Reported measurements

composition & method & density [g/cm³] \\
\hline
Nb2C & experiment & 7.8 \\
Na0.3CrS2(H2O) (schöllhornite, synthetic, directly measured) & experiment & 2.7 \\
BaSn2S3 (monoclinic, calculated from X-ray cell) & experiment & 4.9 \\
Fe (bcc, 298 K) & experiment & 7.9 \\
Br2(H2O)10 (solid) & experiment & 1.5 \\
SnS2 (288 to 298 K) & experiment & 4.5 \\
TiCs(SO4)2(H2O)12 (298 K) & experiment & 2 \\
Cu2Mg2(CO3)(OH)6(H2O)2 (C2/c, callaghanite, measured specific gravity) & experiment & 2.7 \\
Pb3Bi2S6 (Cmcm, lillianite) & experiment & 7.1 \\
Th0.015Nb0.06W0.94O3 (tetragonal, experimental density) & experiment & 7.1 \\
Mn2SiO4 (tephroite (olivine), mineral, specific gravity) & experiment & 4.1 \\
SnO (tetragonal) & experiment & 6.4 \\
Fe6(PO4)4(OH)5(H2O)6 (C2/c, beraunite, calculated from X-ray cell) & experiment & 3 \\
H2Pt(OH)6 (C2/c) & experiment & 4.2 \\
Pu2O3 (cubic, 298 K) & experiment & 10 \\
Ni3Se4 (Fd-3m, trüstedite, calculated from X-ray cell) & experiment & 6.6 \\